Experimental results

## CuB2O4 (I-42d, tetragonal)
Experimental results
density: 3.859 g/cm³

## SiO2 (tridymite, printed as specific gravity)
Experimental results
density: 2.2 g/cm³